Values from experiment

SiO2 (amorphous, film, LPCVD from SiCl2H2 + N2O at 900 C) | measured | refractive index 1.46
NaBe4SbO7 (P63mc, at 486 nm, swedenborgite, along c) | measured | refractive index 1.7791
Al2O3 (R-3c, at 10000 nm, sapphire, along c) | measured | refractive index 0.96
GaAs (at 1549 nm, intrinsic, 298 K) | measured | refractive index 3.374
Ga2O3 (C2/m, at 800 nm, β, approximate, anisotropy very small) | measured | refractive index 1.95
Na1.34K1.58Mg1.10Fe0.02Al5.04Si30.93O72(H2O)18.66 (at 589 nm, ferrierite, natural sample, analysed composition, least principal value) | measured | refractive index 1.483
CaSO4 (at 589 nm, anhydrite, middle principal value) | measured | refractive index 1.574
InAs (at 1380 nm, 300 K) | measured | refractive index 3.516
Ca2Al2.895Fe0.105Si3O13H (Pnma, at 589 nm, zoisite, natural, minor impurities, least principal value) | measured | refractive index 1.6976
MgO (film, representative value for 1-8 um) | measured | refractive index 1.68
Si (n_infinity, electronic long-wavelength limit) | measured | refractive index 3.415
K2Cu(SO4)2(H2O)6 (at 434 nm, middle principal value) | measured | refractive index 1.4975
(CaO)3Al2O3CaSO4(H2O)12 (at 589 nm, pseudo-hexagonal, along c) | measured | refractive index 1.488
Zn2Fe3(AsO4)3(OH)4(H2O)10 (Cm, at 589 nm, mapimite, greatest principal value) | measured | refractive index 1.712
Ca3Al2Si3O12 (at 589 nm, grossular garnet) | measured | refractive index 1.734
MgHPO4(H2O)3 (at 589 nm, newberyite, least principal value, 298 K) | measured | refractive index 1.514